Experimental results

formula & method & Curie temperature [K] \\
\hline
La(Fe0.89Si0.11)13H1.3 (approximate) & experiment & 291 \\
GdN & experiment & 65 \\